Laboratory data

Researchers measured Cu8GeS6 (β', cubic or pseudocubic cell, symmetry uncertain, 298 K) and found that its unit cell is a = 9.9 Å.

Researchers measured Ti0.1Os0.9 (P63/mmc, hcp) and found that its unit cell is a = 2.74 Å, c = 4.35 Å.

When ZrB12 (fcc) is measured, the unit cell is a = 7.408 Å.

When Na2Ca2Al6Si9O30(H2O)8 (mesolite) is measured, the unit cell is a = 18.405 Å, b = 56.655 Å, c = 6.544 Å.

When Na2HPO4(H2O)7 (P21/n setting with c > a) is measured, the unit cell is a = 9.258 Å, b = 11.007 Å, c = 10.437 Å.

Researchers measured Ca2Fe2O5 (brownmillerite) and found that its unit cell is a = 5.425 Å, b = 14.784 Å, c = 5.593 Å.

Researchers measured Mo8O23 and found that its unit cell is a = 16.8 Å, b = 4.04 Å, c = 13.4 Å.

Researchers measured YBa2Cu3O6.91 (powder, orthorhombic) and found that its unit cell is a = 3.818 Å, b = 3.88 Å, c = 11.665 Å.

Researchers measured NbSi2 (hexagonal) and found that its unit cell is a = 4.8 Å, c = 6.6 Å.

When Sr1.93La0.02Eu0.05Si4.98Al0.02N8 (powder) is measured, the unit cell is a = 5.706 Å, b = 6.8 Å, c = 9.331 Å.

When Na0.2Ca2.4Mg2V3O12 (Ia-3d, garnet, melt composition, average along fiber) is measured, the unit cell is a = 12.47 Å.

When CaCO3 (vaterite, orthorhombic cell) is measured, the unit cell is a = 8.472 Å, b = 7.158 Å, c = 4.127 Å.